{"formula": "ZnO (powder, 2p1/2, for Zn)", "source": "experimental", "core-level binding energy [eV]": 1044}
{"formula": "S3N2O2 (film, 2p, S(1) central site bonded to two N, for S)", "source": "experimental", "core-level binding energy [eV]": 162.6}